Values from experiment

C (graphite, along a, 1000 K) | experimental | linear thermal expansion coefficient 0.8 10⁻⁶/K
Sn (tetragonal, in the basal plane) | experimental | linear thermal expansion coefficient 17 10⁻⁶/K
Mg0.9Fe0.1SiO3 (perovskite, along a, 250 to 373 K) | experimental | linear thermal expansion coefficient 8.1 10⁻⁶/K
Yb (700 K) | experimental | linear thermal expansion coefficient 31 10⁻⁶/K
Cu0.53Ni0.47 (wrought, nominal 55 wt% Cu, 293 to 373 K) | experimental | linear thermal expansion coefficient 15 10⁻⁶/K
BaZrO3 (298 to 1000 K) | experimental | linear thermal expansion coefficient 7.1 10⁻⁶/K
MgF2 (298 to 633 K) | experimental | linear thermal expansion coefficient 10 10⁻⁶/K
B4.3C (873 K) | experimental | linear thermal expansion coefficient 4.5 10⁻⁶/K